Reported measurements

GaN (P63mc, film, 9.8e+17 carriers per cm³, wurtzite, n-type, H-plasma-treated oriented nanofilm on Si, Hall) was studied experimentally, and its electron mobility equals 4.31 cm²/(V s).
GaN (film, hetero-epitaxial film, 298 K) was studied experimentally, and its electron mobility equals 1200 cm²/(V s).
As measured, Ga0.2In0.8As (film, single-crystal epitaxial film, n = 1e15 to 1e16 cm-3, 300 K) is found to have an electron mobility of 10000 cm²/(V s).
SrTiO3 (donor-doped n-type, approximate) was studied experimentally, and its electron mobility equals 6 cm²/(V s).
GaAs (film, 2.6e+14 carriers per cm³, n-type epitaxial layer, carrier density at 300 K, Hall, 77 K) was studied experimentally, and its electron mobility equals 86000 cm²/(V s).
GaAs (2e+17 carriers per cm³, n-type, carriers given as doping level, 298 K) was studied experimentally, and its electron mobility equals 4000 cm²/(V s).
ZnTe (zincblende, 300 K) was studied experimentally, and its electron mobility equals 340 cm²/(V s).
As measured, Ga2O3 (film, β, heavily Si-doped, homoepitaxial (010) PLD film, 298 K) is found to have an electron mobility of 26.5 cm²/(V s).
SiC (α, wurtzite type) was studied experimentally, and its electron mobility equals 500 cm²/(V s).
As measured, InP (film, 1e+14 carriers per cm³, vapour-phase epitaxy, 77 K) is found to have an electron mobility of 90000 cm²/(V s).
As measured, Al0.33Ga0.67As (film, MBE, Si-doped, approximate, Hall, 300 K) is found to have an electron mobility of 250 cm²/(V s).
As measured, SiC (P63mc, 4H, bulk) is found to have an electron mobility of 900 cm²/(V s).
As measured, Si (crystalline) is found to have an electron mobility of 1400 cm²/(V s).
As measured, GaN (film, 8e+16 carriers per cm³, isoelectronic In-doped, n-type, TMIn flow 7 umol/min, on sapphire, Hall) is found to have an electron mobility of 264 cm²/(V s).
Al0.8Ga0.2As (film, MBE, Si-doped 1e18 cm-3, approximate, Hall, 298 K) was studied experimentally, and its electron mobility equals 15 cm²/(V s).
AlSb (F-43m, zincblende, approximate) was studied experimentally, and its electron mobility equals 200 cm²/(V s).